Experimental results

[lab-measured] SiC (film, 4H, boron-related hole trap, for B): defect level above the valence band = 0.6 eV
[lab-measured] Si (single donor, +/0 transition, for vacancy): defect level above the valence band = 0.03 eV
[lab-measured] ZnS (for A-centre): defect level above the valence band = 0.95 eV
[lab-measured] GaAs (double donor, D0/D+ level, p-type, optical onset, for As antisite): defect level above the valence band = 0.74 eV
[lab-measured] Si (acceptor, optical ionisation energy, for In): defect level above the valence band = 0.155 eV
[lab-measured] InAs (F-43m, zincblende, shallow acceptor, for Ge): defect level above the valence band = 0.014 eV
[lab-measured] GaAs (acceptor, substitutional on Ga site, for Ag): defect level above the valence band = 0.238 eV
[lab-measured] Ge (substitutional, first of two acceptor levels, for Au): defect level above the valence band = 0.15 eV
[lab-measured] ZnSe (acceptor, Se site, for As): defect level above the valence band = 0.7 eV
[lab-measured] Ge (acceptor, first ionization level, for Pt): defect level above the valence band = 0.04 eV
[lab-measured] Si (acceptor, substitutional on Si site, for Ga): defect level above the valence band = 0.071 eV
[lab-measured] Ge (acceptor, approximate value, for Al): defect level above the valence band = 0.01 eV
[lab-measured] Si (donor, substitutional, hole trap, p-type, for Ru): defect level above the valence band = 0.34 eV
[lab-measured] SiC (P63mc, 6H, acceptor, for B): defect level above the valence band = 0.698 eV
[lab-measured] Ge (acceptor, for In): defect level above the valence band = 0.01 eV
[lab-measured] Si (double donor, interstitial, activation energy, for Zr): defect level above the valence band = 0.32 eV